{"formula": "CeCo12B6 (R-3m, SrNi12B6 type, 4.2 K)", "source": "experimental", "saturation moment per atom [μB]": 0.28}
{"formula": "Ni (extrapolated to 0 K, 0 K)", "source": "experimental", "saturation moment per atom [μB]": 0.61}
{"formula": "CrO2 (P42/mnm, rutile, 4.2 K)", "source": "experimental", "saturation moment per atom [μB]": 0.68}
{"formula": "Ni (Fm-3m, fcc)", "source": "experimental", "saturation moment per atom [μB]": 0.61}
{"formula": "CuRhMnO4 (spinel)", "source": "experimental", "saturation moment per atom [μB]": 0.34}
{"formula": "Cd0.7In0.3V0.3Cr1.7S4 (Fd-3m, spinel)", "source": "experimental", "saturation moment per atom [μB]": 0.38}
{"formula": "Mg1.2Fe1.6Sn0.2O4 (Fd-3m, spinel, slowly cooled)", "source": "experimental", "saturation moment per atom [μB]": 0.17}
{"formula": "Na5Fe3F14 (chiolite type)", "source": "experimental", "saturation moment per atom [μB]": 0.23}
{"formula": "Fe4N (γ', 0 K)", "source": "experimental", "saturation moment per atom [μB]": 1.8}
{"formula": "TmIr2 (Fd-3m, cubic Laves)", "source": "experimental", "saturation moment per atom [μB]": 0.97}
{"formula": "Gd3Fe28.0Cr1.0 (C2/m, powder, 4.2 K)", "source": "experimental", "saturation moment per atom [μB]": 1.1}
{"formula": "Fe3O4 (0 K)", "source": "experimental", "saturation moment per atom [μB]": 0.59}